formula	activation energy of diffusion (experimental) [kcal/mol]
Ge (chemical diffusion, for H, 1073 to 1183 K)	8.7
Fe0.8Ni0.2 (polycrystal, for Fe)	75
Cu (for Bi, 1073 to 1348 K)	42.53
Cr (polycrystal, for N, 323 to 443 K)	24.3
U (γ, chemical diffusion, for Si, 1123 to 1323 K)	45
Ca0.16Zr0.84O1.84 (16 mol% CaO stabilized, for Zr)	109
Al (Fm-3m, fcc, couple with Cu-Al eutectic, for Cu, 713 to 813 K)	34.9
Nb0.15Zr0.85 (polycrystal, for Zr, 1473 to 1773 K)	50.5
CuZn (β-brass, effective value, partly ordered, long-range order 0.48-0.79, for Zn, 649 to 723 K)	44.23
Nb (for Co, 1580 to 1920 K)	65.6
Co (for Co)	61.9
Ti (polycrystal, β, for Ni, 1198 to 1873 K)	29.6
Al2O3 (for O, 1773 to 2053 K)	152
Fe0.907O (wustite, at constant composition, vacancy migration only, for Fe)	29.7
Ta (for C)	43
Ti (polycrystal, β, for Ag, 1213 to 1863 K)	43